CeRu2Ge2
Forbidden gap: 0 eV

Hf5Ge3
Forbidden gap: 0 eV

GeS2
Forbidden gap: 3.4 eV

Na2MnGe2Se6
Forbidden gap: 1.93 eV